compound & method & band gap [eV] \\
\hline
In0.15Ga0.85As0.17Sb0.83 (film, n-type, lattice-matched to GaSb) & experiment & 0.55 \\
PbGa2S4 (orthorhombic) & experiment & 2.67 \\
Cs2Cd3Te4 & experiment & 2.45 \\
RuSe2 & experiment & 0.9 \\
InN (direct, 0 K) & experiment & 0.69 \\
PbS (195 K) & experiment & 0.35 \\
HgIn2Te4 (defect chalcopyrite (uncertain), 298 K) & experiment & 0.86 \\
Si & experiment & 1.04 \\
AlN (film, polycrystalline laser CVD film) & experiment & 6.0 \\
HgGaInS4 (hexagonal) & experiment & 2.3 \\
Be0.68Zn0.32O (wurtzite) & experiment & 5.45 \\
ZnO (1.6 K) & experiment & 3.44 \\
(In0.25Ga0.75)2O3 (film, PLD film) & experiment & 4.55 \\
Mg3Sb2 & experiment & 0.82 \\
InP (cubic (-43m)) & experiment & 1.35 \\
Ho2Sn3Se9 & experiment & 1.1 \\